Laboratory data

When Dy (P63/mmc, hcp, 0 K) is measured, the saturation magnetisation is 3.669 T. Researchers measured Ni (Fm-3m, fcc, 4.2 K) and found that its saturation magnetisation is 0.665 T. Researchers measured BiFeO3 (film, weak ferromagnetism, nanocrystalline film, from hysteresis loop, 300 K) and found that its saturation magnetisation is 0.0146 T. Researchers measured SrFe12O19 (M-type hexagonal ferrite, flame-fusion crystal, SrO:Fe2O3 1:6.3, 5% Fe2+, along c) and found that its saturation magnetisation is 0.475 T. When Fe0.512Ni0.488 (textured {100}<100>) is measured, the saturation magnetisation is 1.55 T. When Fe (Im-3m, bcc, 300 K) is measured, the saturation magnetisation is 2.145 T. Researchers measured Ni0.8095Fe0.1595Mo0.0310 and found that its saturation magnetisation is 0.78 T. When Ni45Fe55 (film) is measured, the saturation magnetisation is 1.7 T. Researchers measured Co0.82Cr0.18 (film) and found that its saturation magnetisation is 0.478 T. When Ni0.78Fe0.22 (78 Permalloy) is measured, the saturation magnetisation is 1.09 T. When Fe (Im-3m, bcc, spontaneous, 300 K) is measured, the saturation magnetisation is 2.16 T. When Cu2MnAl (bcc, 300 K) is measured, the saturation magnetisation is 0.704 T. Researchers measured Fe (99.98% purity) and found that its saturation magnetisation is 2.05 T. Researchers measured Fe (bcc, 293 K) and found that its saturation magnetisation is 2.158 T. When BaFe12O19 (P63/mmc, M structure (magnetoplumbite), 293 K) is measured, the saturation magnetisation is 0.4775 T. Researchers measured Fe80Si9B11 (amorphous, melt-spun ribbon, field-annealed) and found that its saturation magnetisation is 1.56 T. Researchers measured Fe (saturation at absolute zero, 0 K) and found that its saturation magnetisation is 2.202 T. Researchers measured GdFe5 (P6/mmm, CaCu5 type, 298 K) and found that its saturation magnetisation is 0.45 T. Researchers measured Fe (polycrystal, technically pure soft iron) and found that its saturation magnetisation is 2.15 T. Researchers measured Li0.5Fe1.5O4 (spinel, 0 K) and found that its saturation magnetisation is 0.42 T. When BaCo2Fe16O27 (W-type, 298 K) is measured, the saturation magnetisation is 0.398 T. When Fe (cubic, 298 K) is measured, the saturation magnetisation is 2.15 T. When Fe (commercial-purity iron) is measured, the saturation magnetisation is 2.158 T. When Fe (commercially pure iron, saturation induction) is measured, the saturation magnetisation is 2.16 T.